According to lab measurements, LaAlO3 (rhombohedral perovskite, along [1-10], 300 K) has a linear thermal expansion coefficient of 8.2 10⁻⁶/K. According to lab measurements, TiN (cubic) has a linear thermal expansion coefficient of 9.2 10⁻⁶/K.